Laboratory data

| compound | monoclinic angle β [°], experimental |
|---|---|
| Cs4Si4Se10 (monoclinic) | 106.68 |
| CrOF4 | 104 |